{"formula": "Mo (elastic)", "source": "experimental", "Debye temperature [K]": 458}
{"formula": "Ta (calorimetric, 0 K)", "source": "experimental", "Debye temperature [K]": 247}
{"formula": "Ba8Ni3.4Si42.6 (Pm-3n, clathrate type-I, calorimetric)", "source": "experimental", "Debye temperature [K]": 430}
{"formula": "LiBr (Fm-3m, rock salt, elastic)", "source": "experimental", "Debye temperature [K]": 246.8}
{"formula": "Nb0.4Mo0.6 (calorimetric)", "source": "experimental", "Debye temperature [K]": 429.4}
{"formula": "Sn (low-temperature limit T to 0, calorimetric)", "source": "experimental", "Debye temperature [K]": 200}
{"formula": "Zr3RhH5.5 (amorphous, made by hydriding liquid-quenched amorphous Zr3Rh, calorimetric)", "source": "experimental", "Debye temperature [K]": 347}
{"formula": "Cd (P63/mmc, hcp)", "source": "experimental", "Debye temperature [K]": 188}
{"formula": "KCl (Fm-3m, NaCl structure, elastic, 298 K)", "source": "experimental", "Debye temperature [K]": 236}
{"formula": "Ti3SiC2 (312 MAX phase, diffraction)", "source": "experimental", "Debye temperature [K]": 608}
{"formula": "Tl (fit to specific heat at temperatures near the Debye temperature, calorimetric)", "source": "experimental", "Debye temperature [K]": 90}
{"formula": "FeTi (Pm-3m, CsCl type, Mossbauer lattice temperature from 78-295 K slope, bare Fe atom mass assumed)", "source": "experimental", "Debye temperature [K]": 529}
{"formula": "Na8Si46 (Pm-3n, clathrate type-I, calorimetric)", "source": "experimental", "Debye temperature [K]": 371}
{"formula": "Pd17Se15 (polycrystal, calorimetric)", "source": "experimental", "Debye temperature [K]": 233.3}
{"formula": "Pt (from low-temperature heat capacity, calorimetric)", "source": "experimental", "Debye temperature [K]": 233}
{"formula": "Ni (fcc, at T near the Debye temperature, diffraction)", "source": "experimental", "Debye temperature [K]": 418}
{"formula": "Bi2Te3 (0 K)", "source": "experimental", "Debye temperature [K]": 164.9}
{"formula": "NaCl (from elastic constants extrapolated to 0 K, elastic)", "source": "experimental", "Debye temperature [K]": 320}
{"formula": "PtSb2 (Pa-3, pyrite, approximate, calorimetric, 300 K)", "source": "experimental", "Debye temperature [K]": 325}
{"formula": "TiO2 (elastic, 298 K)", "source": "experimental", "Debye temperature [K]": 781}
{"formula": "Bi2Te3 (from liquid-helium-range heat capacity, calorimetric)", "source": "experimental", "Debye temperature [K]": 155}
{"formula": "CaMnBi2 (P4/nmm, powder, from Debye fit of unit-cell volume versus temperature, 5-295 K, diffraction)", "source": "experimental", "Debye temperature [K]": 279}
{"formula": "PrRu4Sb12 (Im-3, filled skutterudite, calorimetric)", "source": "experimental", "Debye temperature [K]": 232}
{"formula": "KI (low-temperature limit, calorimetric)", "source": "experimental", "Debye temperature [K]": 132}
{"formula": "Hg (solid, non-cubic crystal, approximate average value, calorimetric)", "source": "experimental", "Debye temperature [K]": 95}
{"formula": "KF (Fm-3m, NaCl structure, elastic, 298 K)", "source": "experimental", "Debye temperature [K]": 328}
{"formula": "Zr (α, hcp)", "source": "experimental", "Debye temperature [K]": 265}
{"formula": "Au (mostly from low-temperature calorimetry)", "source": "experimental", "Debye temperature [K]": 165}
{"formula": "B (from data near half the Debye temperature, calorimetric)", "source": "experimental", "Debye temperature [K]": 1220}
{"formula": "MoSi2", "source": "experimental", "Debye temperature [K]": 684}
{"formula": "Mg0.9Fe0.1SiO3 (bronzite, elastic)", "source": "experimental", "Debye temperature [K]": 691}
{"formula": "Pt (approximate value)", "source": "experimental", "Debye temperature [K]": 230}